{"formula": "Mg6Fe2(CO3)(OH)16(H2O)4 (pyroaurite, from X-ray cell)", "source": "lab-measured", "density [g/cm³]": 2.1}
{"formula": "MnMoO4 (monoclinic, 298 K)", "source": "lab-measured", "density [g/cm³]": 4.05}
{"formula": "NH2OH(HCl) (solid)", "source": "lab-measured", "density [g/cm³]": 1.7}
{"formula": "NaFe3(SO4)2(OH)6 (natrojarosite)", "source": "lab-measured", "density [g/cm³]": 3.18}
{"formula": "CuNdPbS3 (experimental density)", "source": "lab-measured", "density [g/cm³]": 5.9}
{"formula": "Cu3AsS4 (I-42m, tetragonal, natural mineral, minor Sb)", "source": "lab-measured", "density [g/cm³]": 4.38}
{"formula": "ZrC (face-centred cubic, theoretical (full) density)", "source": "lab-measured", "density [g/cm³]": 6.66}
{"formula": "Ba4Ga4SnSe12 (tetragonal, X-ray density)", "source": "lab-measured", "density [g/cm³]": 5.221}